Experimental results

Ca2Al(PO4)2OH (at 589 nm, least principal value) by measurement -> refractive index 1.662
RbNa3(MoO4)2(H2O)9 (in the basal plane) by measurement -> refractive index 1.5865
GaAs (wavelengths 0.7-3 mm) by measurement -> refractive index 3.6
Ca(IO3)2(H2O) (P21/c, at 589 nm, brüggenite, greatest principal value) by measurement -> refractive index 1.814
KNbO3 (at 532.1 nm, least principal value) by measurement -> refractive index 2.2029
NaAlSi2O6 (polycrystal, at 589 nm, jadeite, jade) by measurement -> refractive index 1.66
C (film, at 4000 nm, diamond) by measurement -> refractive index 2.38
SiO2 (amorphous, film, at 550 nm) by measurement -> refractive index 1.46
SnO2 (typical value, along c) by measurement -> refractive index 2.1
Ca5(PO4)3Cl (at 589 nm, apatite, along c) by measurement -> refractive index 1.665
(NH4)2Ca(SO4)2(H2O) (at 589 nm, koktaite, middle principal value) by measurement -> refractive index 1.527
Ca(IO3)2(H2O)6 (at 1064 nm, least principal value) by measurement -> refractive index 1.582
Ca3Al2(SiO4)3 (at 589 nm, grossular) by measurement -> refractive index 1.73
SiO (film, at 550 nm, evaporated) by measurement -> refractive index 2
BaSi2O5 (amorphous, at 589 nm, glass) by measurement -> refractive index 1.609
CaF2 (visible) by measurement -> refractive index 1.434
PbCuSO4(OH)2 (P21/m, at 589 nm, linarite, middle principal value) by measurement -> refractive index 1.839
ThO2 (film, at 300 nm) by measurement -> refractive index 1.95
PbCO3 (Pnma, at 589 nm, cerussite, greatest principal value) by measurement -> refractive index 2.08
K3Sc(SO4)3 (at 589 nm, greatest principal value) by measurement -> refractive index 1.533
CeO2 (film, at 550 nm, crystalline film) by measurement -> refractive index 2.2
Ca5(PO4)3Br (P63/m, at 589 nm, apatite, along c) by measurement -> refractive index 1.694
As2S3 (at 671 nm, orpiment, greatest principal value) by measurement -> refractive index 3.02
Ca15(CO3)5.5(SiO3)8.5SO4(H2O)15 (at 589 nm, birunite) by measurement -> refractive index 1.527